Laboratory data

| compound | Poisson's ratio, lab-measured |
|---|---|
| Si (film, polycrystalline film, 296 K) | 0.22 |
| K (298 K) | 0.29 |
| U (Cmcm, A20) | 0.252 |
| PbF2 (Fm-3m, fluorite, Hill average of single-crystal constants, 298 K) | 0.334 |
| Li (cubic, 298 K) | 0.3734 |
| MgO (polycrystal, hot-pressed, specimen density 3.574 g/cm3, edgewise flexural mode, 298 K) | 0.187 |
| Mg (polycrystal, hexagonal, derived from measured elastic moduli) | 0.28 |
| ThO2 (ceramic, typical, dense ceramic) | 0.26 |
| TiC (face centered cubic) | 0.19 |
| Be (I-70-A optical grade) | 0.08 |
| ZnSe (polycrystal, CVD) | 0.28 |
| BaF2 | 0.31 |
| GaSb (F-43m, zincblende) | 0.31 |
| Si (along [111], 298 K) | 0.18 |
| BeO (ceramic, 99.5% BeO) | 0.26 |
| SiC (ceramic, 6H, 15R and 3C mixture, commercial pressure-densified SiC-N, mixed polytypes) | 0.165 |